CuCrO2
Bandgap: 3.2 eV

Mg2SiO4
Bandgap: 8.7 eV